Reported measurements

As measured, C (graphite, artificial graphite, 373 to 1187 K) is found to have a thermal conductivity of 122 W/(m K).
As measured, Ca (200 K) is found to have a thermal conductivity of 190 W/(m K).
As measured, La (polycrystal, 1000 K) is found to have a thermal conductivity of 23 W/(m K).
Mg2SiO4 (ceramic, olivine, corrected to zero porosity, 873 K) was studied experimentally, and its thermal conductivity equals 2.98 W/(m K).
As measured, Au (398 K) is found to have a thermal conductivity of 312 W/(m K).
Cs (bcc, 298 K) was studied experimentally, and its thermal conductivity equals 36 W/(m K).
Ga2O3 (β, along [100]) was studied experimentally, and its thermal conductivity equals 11 W/(m K).
As measured, ZrSiO4 (zircon, 293 K) is found to have a thermal conductivity of 5.54 W/(m K).
Al (99%, cold-drawn wire, 673 K) was studied experimentally, and its thermal conductivity equals 228 W/(m K).
As measured, Au (film, electroplated, cyanide bath) is found to have a thermal conductivity of 318 W/(m K).
As measured, Mg2Si (undoped, 298 K) is found to have a thermal conductivity of 10.5 W/(m K).
As measured, Pt (smoothed fit to data, 2000 K) is found to have a thermal conductivity of 101.04 W/(m K).
NH4H2PO4 (along c, 339 K) was studied experimentally, and its thermal conductivity equals 0.711 W/(m K).
As measured, PbTe (Fm-3m, rock-salt, lattice part, 298 K) is found to have a thermal conductivity of 2.2 W/(m K).
AlN (300 K) was studied experimentally, and its thermal conductivity equals 320 W/(m K).
Cu0.581Ni0.419 (293 K) was studied experimentally, and its thermal conductivity equals 22.2 W/(m K).
ZnS (F-43m, zincblende, 273 K) was studied experimentally, and its thermal conductivity equals 26.5 W/(m K).
ZrSiO4 (ceramic, corrected to zero porosity, 473 K) was studied experimentally, and its thermal conductivity equals 5.699 W/(m K).
Al2O3 (ceramic, 99.5% pure) was studied experimentally, and its thermal conductivity equals 25 W/(m K).
ZnGa2O4 (spinel, 298 K) was studied experimentally, and its thermal conductivity equals 22.1 W/(m K).
Si3N4 (ceramic, hot pressed, 773 K) was studied experimentally, and its thermal conductivity equals 17.5 W/(m K).
Mo (473 K) was studied experimentally, and its thermal conductivity equals 134 W/(m K).
As measured, Al2O3 (polycrystal, 1000 K) is found to have a thermal conductivity of 7.85 W/(m K).
Al2O3 (R-3c, sapphire, 298 K) was studied experimentally, and its thermal conductivity equals 40 W/(m K).
As measured, Al2O3 (ceramic, 99% Al2O3 substrate, 298 K) is found to have a thermal conductivity of 31.4 W/(m K).
As measured, ZnSe (F-43m, cubic, undoped) is found to have a thermal conductivity of 18 W/(m K).
As measured, GaAs (2e+16 carriers per cm³, n-type, carrier density at 77 K, 150 K) is found to have a thermal conductivity of 105 W/(m K).
As measured, B (273 K) is found to have a thermal conductivity of 31.8 W/(m K).
As measured, Pt (fcc, 273 to 373 K) is found to have a thermal conductivity of 73.047 W/(m K).
KAl3Si3O10(OH)2 (muscovite, perpendicular to cleavage plane, average, along c) was studied experimentally, and its thermal conductivity equals 0.52 W/(m K).
Os was studied experimentally, and its thermal conductivity equals 91.67 W/(m K).
ZrO2 (ceramic, rough guide value, 1773 K) was studied experimentally, and its thermal conductivity equals 2.5 W/(m K).